- Cu (Fm-3m, ccp, 293 K): density (experimental) 8.94 g/cm³
- Fe2O3 (powder, γ, inverse spinel): density (experimental) 4.98 g/cm³
- Tl2Ga2GeSe6 (tetragonal, calculated from X-ray cell): density (experimental) 5.91 g/cm³
- Na2BeSi2O6 (Fdd2, chkalovite, calculated from lattice constants): density (experimental) 2.7 g/cm³
- Cu2GeSe3 (tetragonal, 300 K): density (experimental) 5.63 g/cm³
- Mg6Fe2(CO3)(OH)16(H2O)4 (R-3m, pyroaurite-3R): density (experimental) 2.12 g/cm³
- CuAsS (Pna21, lautite, calculated from X-ray cell): density (experimental) 4.818 g/cm³
- YB6 (288 K): density (experimental) 3.72 g/cm³